Experimental results

AlP (300 K) | experimental | thermal conductivity 0.9 W/(cm K)
La (hexagonal close packed, 298 K) | experimental | thermal conductivity 0.13 W/(cm K)
W (high-purity specimen, 2000 K) | experimental | thermal conductivity 0.98 W/(cm K)
C (P63/mmc, graphite, along c, 298 K) | experimental | thermal conductivity 0.06 W/(cm K)
Cu (purity at least 99.9%, 1200 K) | experimental | thermal conductivity 3.4 W/(cm K)
Cu (purity at least 99.9%, 80 K) | experimental | thermal conductivity 5.7 W/(cm K)
C (Fd-3m, diamond, type IIa, maximum value, 80 K) | experimental | thermal conductivity 150 W/(cm K)
Cr (1000 K) | experimental | thermal conductivity 0.65 W/(cm K)
Pt (at least 99.9% pure, 2000 K) | experimental | thermal conductivity 0.91 W/(cm K)
In (10 K) | experimental | thermal conductivity 4 W/(cm K)
C (Fd-3m, diamond, type IIa, provisional value, 373.2 K) | experimental | thermal conductivity 17 W/(cm K)
Os (P63/mmc, hcp, 273 to 373 K) | experimental | thermal conductivity 0.87 W/(cm K)
U (base-centred orthorhombic, 293 K) | experimental | thermal conductivity 0.3 W/(cm K)
Rh (20 K) | experimental | thermal conductivity 11 W/(cm K)
Ta (Im-3m, bcc, 841 K) | experimental | thermal conductivity 0.68 W/(cm K)
AlN (P63mc, ceramic, wurtzite, hot-pressed) | experimental | thermal conductivity 2 W/(cm K)